{"formula": "Ba0.5Sr0.5TiO3 (film, at 1 MHz, zero bias, 0.5 um c-axis oriented film on LaAlO3, 300 K)", "source": "measured", "static permittivity": 1430}
{"formula": "ZnS (FLIR grade, at 35 GHz)", "source": "measured", "static permittivity": 8.3}